Values from experiment

formula, source, Néel temperature [K]
UNiSn (cubic), lab-measured, 43
BiFeO3, lab-measured, 673
"Sm (polycrystal, upper of two magnetic ordering transitions)", lab-measured, 106
"Sr2NiTeO6 (C2/m, powder, monoclinic double perovskite)", lab-measured, 35
"EuFeO3 (Pnma, orthorhombic perovskite, canted, weak ferromagnetism)", lab-measured, 662
Li0.33V2O5 (β), lab-measured, 7
Pr, lab-measured, 0.05
"MnS (Fm-3m, α, rocksalt)", lab-measured, 147.6